Experiment gives Lu (polycrystal, 80 K) a thermal conductivity of 20 W/(m K).
Experiment gives Ge0.95Sn0.05 (film, through thickness, many stacking faults from microscopic tilt, along [001], 298 K) a thermal conductivity of 2.5 W/(m K).
Experiments find that Hf (298 K) has a thermal conductivity of 22.6 W/(m K).
Experiment gives NbC0.855 (293 K) a thermal conductivity of 10.7 W/(m K).
Experiment gives CeFe3CoSb12 (Im-3, polycrystal, 4.4e+21 carriers per cm³, filled skutterudite, total, p-type, 98% dense, 298 K) a thermal conductivity of 1.9 W/(m K).
Experiments find that BeO (1973 K) has a thermal conductivity of 13.8 W/(m K).
Experiments find that C (Fd-3m, film, diamond, CVD film, 60-170 um thick, 773 K) has a thermal conductivity of 306 W/(m K).
Experiment gives SnO2 (ceramic, 98% SnO2, bulk density 6.62 g/cm3, 366 K) a thermal conductivity of 26 W/(m K).
Experiments find that RbCl (polycrystal, pressed compact, 273 K) has a thermal conductivity of 1.98 W/(m K).
Experiments find that CaO (ceramic, 773 K) has a thermal conductivity of 8.7 W/(m K).
Experiments find that BeO (ceramic, 99.5% BeO) has a thermal conductivity of 200 W/(m K).
Experiments find that Si3N4 (ceramic, pressureless sintered, 1273 K) has a thermal conductivity of 14 W/(m K).
Experiments find that Ti (>99.3% purity, annealed, 273 to 373 K) has a thermal conductivity of 16.5 W/(m K).
Experiment gives Pt (nominal value of certified reference material, 293 K) a thermal conductivity of 73 W/(m K).
Experiment gives W (173 K) a thermal conductivity of 188 W/(m K).
Experiments find that C (Fd-3m, diamond, type IIa, 300 K) has a thermal conductivity of 2000 W/(m K).
Experiment gives Gd (293 K) a thermal conductivity of 10.5 W/(m K).
Experiments find that Si (1500 K) has a thermal conductivity of 22.7 W/(m K).
Experiments find that LiTaO3 (congruent, 48.5% Li/(Li+Ta), bulk) has a thermal conductivity of 4.04 W/(m K).
Experiment gives Cu (approximate value, 294 K) a thermal conductivity of 388 W/(m K).
Experiments find that ZnSb (298 K) has a thermal conductivity of 1.4 W/(m K).
Experiment gives BeO (ceramic, sample density 2.8 g/cm3, approximate, 2073 K) a thermal conductivity of 15 W/(m K).
Experiments find that TiC (ceramic, approximate, dense, depends on metal/carbon ratio, 1273 K) has a thermal conductivity of 40 W/(m K).
Experiment gives Tl (273 K) a thermal conductivity of 51.172 W/(m K).
Experiments find that Ti2SC (211 MAX phase, lattice part, 298 K) has a thermal conductivity of 30 W/(m K).
Experiments find that MoSe2 (film, exfoliated, 36 nm thick, in the basal plane, 300 K) has a thermal conductivity of 10.8 W/(m K).
Experiments find that InAs (400 K) has a thermal conductivity of 16.7 W/(m K).
Experiment gives Na2HPO4(H2O)12 (representative solid-phase value) a thermal conductivity of 0.514 W/(m K).
Experiment gives MgO (773 K) a thermal conductivity of 13.9 W/(m K).
Experiment gives Au (900 K) a thermal conductivity of 272.9 W/(m K).
Experiments find that U (373 K) has a thermal conductivity of 27.2 W/(m K).
Experiment gives CoCrFeNi a thermal conductivity of 15 W/(m K).